The bandgap of V0.3333TiS2 is 0 eV, as it is metallic.

Cu3TiO4 exhibits a bandgap of around 2.15 eV.